compound & method & superconducting temperature [K] \\
\hline
TlBa2CaCu2O7 (ceramic, 1212, as-sintered in O2, overdoped) & experiment & 80 \\
K3Ba3C60 (Im-3, bcc) & experiment & 5.6 \\